Experiments find that Ru (M1 edge (3s), for Ru) has a core-level binding energy of 586.2 eV. Experiment gives Se (3d5/2, for Se) a core-level binding energy of 55 eV. Experiment gives CuInSe2 (film, 3d3/2, for In) a core-level binding energy of 451.9 eV. Experiment gives CaCl2 (2p3/2, for Ca) a core-level binding energy of 348.3 eV. Experiments find that MgF2 (1s, for F) has a core-level binding energy of 685.5 eV. Experiments find that Fe2O3 (1s, referenced to C 1s at 285.0 eV, for O) has a core-level binding energy of 530.3 eV. Experiment gives Gd (5p1/2, for Gd) a core-level binding energy of 28 eV. Experiments find that C3N4 (powder, graphitic, 1s, N-C=N carbon, C-C peak at 284.8 eV, for C) has a core-level binding energy of 288.1 eV. Experiment gives RuBr3 (3d5/2, for Ru) a core-level binding energy of 280.4 eV. Experiments find that Te (4s1/2, for Te) has a core-level binding energy of 169 eV. Experiment gives Al2O3 (amorphous, film, Al 2p, oxide component after 150 s Ar etching, film contains residual Al, for Al) a core-level binding energy of 74.6 eV. Experiment gives Si (2p3/2, for Si) a core-level binding energy of 99.42 eV. Experiments find that K2SiO3 (amorphous, Si 2p, higher-energy of two components, glass, for Si) has a core-level binding energy of 102.93 eV. Experiment gives NaCl (1s, C 1s = 285.0 eV reference, for Na) a core-level binding energy of 1071.8 eV. Experiments find that LiNi0.33Co0.33Mn0.33O2 (R-3m, powder, α-NaFeO2 type, 2p3/2, for Co) has a core-level binding energy of 780.2 eV. Experiments find that Mg (2s, for Mg) has a core-level binding energy of 88.7 eV. Experiment gives CsCl (3s1/2, for Cl) a core-level binding energy of 14.8 eV. Experiments find that YF3 (3s, for Y) has a core-level binding energy of 396 eV. Experiments find that MoS2 (molybdenite, 3d3/2, nanosheets, for Mo) has a core-level binding energy of 232 eV. Experiment gives ZrCoH3 (2p3/2, relative to Fermi level, for Co) a core-level binding energy of 778.6 eV. Experiments find that Pb (4p1/2, for Pb) has a core-level binding energy of 763 eV. Experiments find that Pb (5d3/2, for Pb) has a core-level binding energy of 20.6 eV. Experiments find that Er (3d3/2, for Er) has a core-level binding energy of 1453 eV. Experiments find that Al2O3 (2s, for Al) has a core-level binding energy of 120 eV.